Laboratory data

Experiments find that GaAs (for As interstitial) has a defect level below the conduction band of 0.5 eV. Experiment gives InP (acceptor, substitutional, for Fe) a defect level below the conduction band of 0.65 eV. Experiments find that Si (acceptor, for Pt) has a defect level below the conduction band of 0.26 eV. Experiments find that Si (acceptor, radiation-induced, for A-center) has a defect level below the conduction band of 0.17 eV. Experiments find that SiC (P63mc, 6H, donor, thermal ionisation energy, one of several inequivalent sites, for N) has a defect level below the conduction band of 0.085 eV. Experiments find that Si (donor, neutral S center, for S) has a defect level below the conduction band of 0.11 eV. Experiment gives Si (=/- transition, emission activation energy, for divacancy) a defect level below the conduction band of 0.23 eV. Experiment gives Si (donor, interstitial, implanted, annealed 720 C, for Na) a defect level below the conduction band of 0.032 eV. Experiment gives Si (electron trap, for Au) a defect level below the conduction band of 0.54 eV. Experiment gives Si (for Co) a defect level below the conduction band of 0.44 eV. Experiments find that Ge (acceptor, 2-/3- transition, substitutional, for Ag) has a defect level below the conduction band of 0.14 eV. Experiment gives Si (ion-implanted impurity, for Hg) a defect level below the conduction band of 0.35 eV. Experiment gives Si (single acceptor level, activation enthalpy of electron ionisation, strain-relaxed MBE layer, for Sb-vacancy pair) a defect level below the conduction band of 0.41 eV. Experiments find that Si (acceptor, for Ag) has a defect level below the conduction band of 0.54 eV. Experiment gives Si (titanium-hydrogen complex, for TiH pair) a defect level below the conduction band of 0.31 eV. Experiments find that Si (acceptor (tentative), for cobalt-hydrogen complex CoHx) has a defect level below the conduction band of 0.17 eV. Experiment gives Si (donor, substitutional, ionization energy, for As) a defect level below the conduction band of 0.05 eV. Experiments find that Si (nitrogen-related level, after annealing, for N) has a defect level below the conduction band of 0.37 eV. Experiments find that SiC (P63mc, 4H, acceptor, substitutional on Si site, for V) has a defect level below the conduction band of 0.8 eV. Experiment gives Si (irradiated, for divacancy) a defect level below the conduction band of 0.21 eV. Experiments find that ZnO (acceptor, for Zn vacancy) has a defect level below the conduction band of 2.5 eV. Experiment gives Si (electron-irradiated, for vacancy) a defect level below the conduction band of 0.09 eV. Experiment gives Si (donor, SiO4 complex formed at 400-500 C, for O) a defect level below the conduction band of 0.16 eV. Experiments find that Si (-/0 transition, emission activation energy, for antimony-vacancy pair) has a defect level below the conduction band of 0.44 eV. Experiment gives Si (electron trap, substitutional Pt, for Pt) a defect level below the conduction band of 0.23 eV. Experiments find that SiC (P63mc, film, 4H, Z1/Z2 level, carbon-vacancy related, epilayer, for C vacancy) has a defect level below the conduction band of 0.62 eV. Experiments find that Si (for vacancy-oxygen pair (A-centre)) has a defect level below the conduction band of 0.17 eV. Experiment gives Si (1 MeV electron irradiated, for vacancy-oxygen pair) a defect level below the conduction band of 0.18 eV. Experiments find that Si (acceptor, interstitial, for Ta) has a defect level below the conduction band of 0.22 eV. Experiments find that Si (neutron-irradiated n-type, annealed below 150 C, for vacancy-phosphorus pair (E-center)) has a defect level below the conduction band of 0.42 eV. Experiment gives Si (donor, substitutional, for As) a defect level below the conduction band of 0.05 eV. Experiments find that Si (acceptor, defect configuration uncertain, for Co) has a defect level below the conduction band of 0.53 eV.